Laboratory data

| compound | defect level below the conduction band [eV], measured |
|---|---|
| Lu3Al5O12 (Ia-3d, garnet, electron trap, Ce-doped crystal, TSL peak at 142 K, for Lu on Al antisite) | 0.29 |
| C (Fd-3m, diamond, donor, for A centre (nearest-neighbour nitrogen pair)) | 4 |
| GaP (acceptor, V3+/V2+, n-type, for V) | 0.58 |
| GaP (second acceptor, substitutional, for Cr) | 0.5 |
| GaAs (off-centre substitutional O, first electron level, negative-U centre, for O) | 0.14 |
| Ge (Fd-3m, diamond, shallow donor, for Bi) | 0.013 |
| Ge (donor ionization energy, for Sb) | 0.0096 |
| In0.53Ga0.47As (film, electron trap, DLTS activation energy, tentative assignment to dislocations, for threading dislocation) | 0.45 |
| Si (n-type, proton-irradiated, for Cs-Sii-Cs complex) | 0.12 |
| GaP (F-43m, zincblende, donor, P site, for Li) | 0.091 |
| SiC (P63mc, 6H, donor, hexagonal site, approximate, P-implanted epilayer, for P) | 0.08 |
| Si (electron-irradiated, for vacancy-oxygen pair (A center)) | 0.17 |
| Si (donor, E-center, after irradiation, for As-vacancy pair) | 0.47 |
| Si (electron trap E(175), activation energy, n-type, for Ti-H complex) | 0.34 |
| ZnS (donor, on Zn site, for Ga) | 0.42 |
| Si (double donor, shallow B-center (Te0), thermal activation energy, for Te) | 0.185 |
| GaAs (d4/d3 transition, Gibbs free energy, for Cr, 400 K) | 0.641 |
| Si (second acceptor, (=/-), for divacancy) | 0.23 |
| ZnS (cubic, for S vacancy) | 0.17 |
| GaAs (V-related trap, microscopic structure not identified, thermal activation energy, for V) | 0.14 |
| GaN (n-type, 1 MeV electron irradiated, proposed identity, for N interstitial) | 0.9 |
| SiC (4H, acceptor, doubly negative vacancy, other of two inequivalent sites (h or k), n-type, activation energy for electron emission, for C vacancy) | 0.65 |
| FeSi2 (Cmce, film, β, acceptor, polycrystalline on Si(100), ion beam synthesis, for Si vacancy, 77 K) | 0.895 |
| GaP (deep donor, O on P site, for O) | 0.89 |
| Si (donor, optical ionization energy, for As) | 0.056 |
| Si (donor, substitutional, doped from melt, for Sb) | 0.039 |
| Si (interstitial, acceptor, (0/-), for C) | 0.1 |
| Si (emission activation energy, for dislocation) | 0.38 |
| Al2O3 (film, 6 nm thick ALD film, for O vacancy) | 1.57 |
| Si (donor, light doping of a few ppm, for As) | 0.05 |
| Si (interstitial, for Ti) | 0.08 |
| GaN (film, acceptor, N-interstitial-related electron trap, 10 MeV electron-irradiated undoped n-GaN, for N interstitial) | 1 |